Laboratory data

As measured, Al2O3 (ceramic, 99% purity, at 1 MHz) is found to have a static permittivity of 9.8. La6Mg4Nb2W2O24 (ceramic, microwave frequency, 98% dense) was studied experimentally, and its static permittivity equals 25.8. As measured, Ba0.91Bi0.09Yb0.09Ti0.91O3 (ceramic) is found to have a static permittivity of 2500. Ca2B6O11(H2O)5 (colemanite, at 1 kHz, 253 K) was studied experimentally, and its static permittivity equals 12. As measured, GaAs (unclamped, low frequency) is found to have a static permittivity of 13.2. ZnS (wurtzite, unclamped, along c) was studied experimentally, and its static permittivity equals 8.7. Ag3AsS3 (proustite, in the basal plane) was studied experimentally, and its static permittivity equals 20. (NH4)H2PO4 (tetragonal, in the basal plane, 298 K) was studied experimentally, and its static permittivity equals 55.8. As measured, MgWO4 (component eps11, at 5 to 500 kHz, 298 K) is found to have a static permittivity of 18. Ag3AsS3 (proustite, constant strain (clamped), in the basal plane) was studied experimentally, and its static permittivity equals 14.5. Pb(Zn0.3183Nb0.6367)Ti0.045O3 (constant stress (free), along c) was studied experimentally, and its static permittivity equals 5242. As measured, NdScO3 (polycrystal, perovskite) is found to have a static permittivity of 27. Ca0.4Li0.15Nd0.25La0.1TiO3 (ceramic, at microwave (GHz) frequency) was studied experimentally, and its static permittivity equals 117. AlSb (F-43m, zincblende, 300 K) was studied experimentally, and its static permittivity equals 11. As measured, Ta2O5 (film, wet anodized) is found to have a static permittivity of 25. BaTiO3 (ceramic, perovskite, poled, along poling axis, constant stress) was studied experimentally, and its static permittivity equals 1700.